Values from experiment

Experiments find that CoCl2 has a heat of fusion of 38 kJ/mol.